Laboratory data

Experiments find that Lu2SiO5 (C2/c, congruent) has a melting point of 2150 °C.
Experiment gives Rh a melting point of 1966 °C.
Experiments find that MnTiO3 has a melting point of 1360 °C.
Experiment gives KAlSi3O8 (C2/m, orthoclase) a melting point of 1117 °C.
Experiments find that Cd3Pb2Cl10 (incongruent) has a melting point of 440 °C.
Experiment gives K3HfF7 a melting point of 900 °C.
Experiments find that ScCl3 (R-3, FeCl3 type) has a melting point of 967 °C.
Experiment gives W a melting point of 3410 °C.
Experiment gives CeCl3(H2O)6 a melting point of 94 °C.
Experiments find that Ga (approximate value) has a melting point of 30 °C.
Experiment gives KHg2 a melting point of 270 °C.
Experiments find that MoB has a melting point of 2550 °C.
Experiment gives Cs3Sb2Cl9 a melting point of 540 °C.
Experiment gives H2SO4(H2O)2 a melting point of -38 °C.
Experiments find that TaC (NaCl type) has a melting point of 3800 °C.
Experiment gives Tl2WO4 a melting point of 612 °C.